{"formula": "Mo0.852W0.148 (293 K)", "source": "measured", "unit cell": "a = 3.15 Å"}
{"formula": "ZnWO4 (monoclinic)", "source": "measured", "unit cell": "a = 4.68 Å, b = 5.73 Å, c = 4.95 Å"}
{"formula": "PbTeO3 (tetragonal)", "source": "measured", "unit cell": "c = 11.933 Å"}
{"formula": "Cr2Al (I4/mmm, MoSi2 type)", "source": "measured", "unit cell": "a = 3.01 Å"}
{"formula": "GaN (F-43m, zincblende)", "source": "measured", "unit cell": "a = 4.49 Å"}
{"formula": "CdSnP2", "source": "measured", "unit cell": "a = 5.9 Å"}
{"formula": "OsAs2 (marcasite)", "source": "measured", "unit cell": "a = 5.409 Å, b = 6.167 Å, c = 3.021 Å"}
{"formula": "BaFe2As2", "source": "measured", "unit cell": "a = 3.963 Å"}
{"formula": "LuCuSn (P63/mmc, CaIn2 type)", "source": "measured", "unit cell": "a = 4.457 Å, c = 7.093 Å"}
{"formula": "CaMgUO2(CO3)3(H2O)12 (swartzite, synthetic)", "source": "measured", "unit cell": "a = 11.08 Å, b = 14.634 Å, c = 6.439 Å"}
{"formula": "GaP (F-43m, sphalerite)", "source": "measured", "unit cell": "a = 5.445 Å"}
{"formula": "TbIn3S6 (orthorhombic)", "source": "measured", "unit cell": "a = 3.93 Å, b = 11.7 Å, c = 21.15 Å"}